When Li0.84Cr0.84Ni0.32O2 (R-3m, α-NaFeO2 type) is measured, the Curie-Weiss temperature is -238 K.
Researchers measured NiCl2 (Curie-Weiss fit above about 140 K) and found that its Curie-Weiss temperature is 68.2 K.
Researchers measured Cu0.952Mn0.048 and found that its Curie-Weiss temperature is 20 K.
Researchers measured Rb2FeCl5(H2O) (Pnma) and found that its Curie-Weiss temperature is -35 K.
When DyBa2Cu3O7 (ceramic, normal state, 315 mT, oxygen content given only as O(9-y)) is measured, the Curie-Weiss temperature is -9 K.
Researchers measured NpPt3 (P63/mmc, TiNi3 type) and found that its Curie-Weiss temperature is -47 K.
Researchers measured TbCu6Al6 (I4/mmm, ThMn12 type) and found that its Curie-Weiss temperature is -54 K.
When MnTe (hexagonal) is measured, the Curie-Weiss temperature is -584 K.
Researchers measured EuO and found that its Curie-Weiss temperature is 76 K.
Researchers measured NiCrO3 (R-3c, powder, corundum, high-temperature Curie-Weiss fit) and found that its Curie-Weiss temperature is -870 K.
When HoBa2Cu3O7 (orthorhombic YBa2Cu3O7 type, as prepared, oxygen content 7-y) is measured, the Curie-Weiss temperature is -16 K.
Researchers measured Ce2Ni2Sn (Immm, W2CoB2 type, Curie-Weiss fit above 80 K with Pauli term) and found that its Curie-Weiss temperature is -58 K.
When Ce5Rh3 is measured, the Curie-Weiss temperature is -45 K.
Researchers measured TcCl4 (crude Curie-Weiss fit to three higher-temperature points) and found that its Curie-Weiss temperature is -57 K.
Researchers measured V2O3 (fit above the metal-insulator transition) and found that its Curie-Weiss temperature is -600 K.
When NiRh2O4 (tetragonally distorted spinel) is measured, the Curie-Weiss temperature is -20 K.